formula	effective paramagnetic moment (experimental) [μB]
NiCl2 (R-3m, CdCl2 type, for Ni)	3.32